formula	unit cell (measured)
FeNiTa (Fd-3m, C15 Cu2Mg type)	a = 6.72 Å
Bi2Sr2CuO6 (2201)	c = 24.6 Å